Laboratory data

[experimental] Mo0.831Cr0.169 (for Cr, 1473 to 1623 K): activation energy of diffusion = 304.4 kJ/mol
[experimental] SiO2 (amorphous, molecular O2, interstitial, for O2): activation energy of diffusion = 111.9 kJ/mol
[experimental] Pr (polycrystal, β, for Pr): activation energy of diffusion = 123.1 kJ/mol
[experimental] CsI (for Xe, 420 to 770 K): activation energy of diffusion = 96 kJ/mol